composition & method & diffusion prefactor D0 [cm²/s] \\
\hline
Pb0.798Tl0.202 (for Pb, 480 to 596 K) & experiment & 0.647 \\